compound & method & saturation moment per atom [μB] \\
\hline
Pd0.9972Fe0.0028 & experiment & 0.0346 \\
MnCo2O4 (spinel) & experiment & 0.014 \\
Lu2Fe17 (4.2 K) & experiment & 1.83 \\
Sr2Fe0.97V0.03MoO6 (polycrystal, extrapolated to 1/H = 0; partial B-site antisite disorder, 5 K) & experiment & 0.344 \\